Values from experiment

Task: give the experimental result for Fe3Al (298 K).
Answer: elastic constant C44 131 GPa